{"formula": "MgO (298 K)", "source": "measured", "transverse speed of sound [km/s]": 6.05}
{"formula": "Fe2.28Mg0.63Ca0.09Al2Si3O12 (Ia-3d, polycrystal, garnet, Hill average from single-crystal data)", "source": "measured", "transverse speed of sound [km/s]": 4.76}
{"formula": "KAl3Si3O10(OH)2 (muscovite, displacement along [100], along [001])", "source": "measured", "transverse speed of sound [km/s]": 2.03}
{"formula": "Fe (isotropic solid, 293 K)", "source": "measured", "transverse speed of sound [km/s]": 3.23}
{"formula": "Cu (torsion wave in bar)", "source": "measured", "transverse speed of sound [km/s]": 2.25}
{"formula": "(Y2O3)0.91(ThO2)0.09 (polycrystal, cubic, 298 K)", "source": "measured", "transverse speed of sound [km/s]": 3.617}
{"formula": "Fe0.92O (Fm-3m, rock salt, Hill average from single-crystal constants, 298 K)", "source": "measured", "transverse speed of sound [km/s]": 2.849}
{"formula": "MgO (Fm-3m, rock salt, Hill average of single-crystal elastic constants, 300 K)", "source": "measured", "transverse speed of sound [km/s]": 6.049}
{"formula": "Na0.42Ca0.58Al1.58Si2.42O8 (plagioclase, displacement along [100], along [011])", "source": "measured", "transverse speed of sound [km/s]": 3.63}
{"formula": "H2O (polycrystal, ice, natural ice sheet, field measurement, 241.95 K)", "source": "measured", "transverse speed of sound [km/s]": 1.94}
{"formula": "K2CuF4 (tetragonal, Hill average of single-crystal constants, 298 K)", "source": "measured", "transverse speed of sound [km/s]": 2.475}
{"formula": "NaAlSi2O6 (jadeite (pyroxene))", "source": "measured", "transverse speed of sound [km/s]": 5.03}